Laboratory data

Si (diamond, mean value) | measured | Debye temperature 625 K
KBr (low-temperature limit, calorimetric, 0 K) | measured | Debye temperature 174 K